Reported measurements

Experiment gives ClF3 (orthorhombic, form stable below -82.5 C) a unit cell of a = 8.825 Å, b = 6.09 Å, c = 4.52 Å.